Some typical values of the band gap are 1.79 eV for bismuth oxyiodide and 2.85 eV for Ag2Mo3Te3O16.